{"formula": "Ca2Al2SiO7 (P-421m, gehlenite)", "source": "experimental", "unit cell": "a = 7.69 Å, c = 5.08 Å"}
{"formula": "Pu6Fe (I4/mcm, U6Mn type)", "source": "experimental", "unit cell": "a = 10.403 Å, c = 5.348 Å"}
{"formula": "ScCr6Ge6 (HfFe6Ge6 type)", "source": "experimental", "unit cell": "a = 5.102 Å, c = 8.229 Å"}
{"formula": "Mg2.25Fe0.75Si2O5(OH)4 (antigorite)", "source": "experimental", "unit cell": "a = 43.53 Å, b = 9.259 Å, c = 7.263 Å"}
{"formula": "Ag2S (argentite (cubic))", "source": "experimental", "unit cell": "a = 4.87 Å"}
{"formula": "CoTa2O6 (trirutile)", "source": "experimental", "unit cell": "a = 4.73 Å, c = 9.16 Å"}
{"formula": "Sr1.8Eu0.2FeMoO6 (Fm-3m, cubic double perovskite, 23.09% Fe/Mo antisite defects)", "source": "experimental", "unit cell": "a = 7.883 Å"}
{"formula": "P (orthorhombic)", "source": "experimental", "unit cell": "a = 3.32 Å"}
{"formula": "CsICl2 (F5_1)", "source": "experimental", "unit cell": "a = 6.33 Å, c = 12.21 Å"}
{"formula": "RhSi (P213, B20)", "source": "experimental", "unit cell": "a = 4.68 Å"}
{"formula": "SnP (P-3m1, hexagonal)", "source": "experimental", "unit cell": "a = 4.392 Å, c = 6.04 Å"}
{"formula": "BN (cubic, 300 K)", "source": "experimental", "unit cell": "a = 3.616 Å"}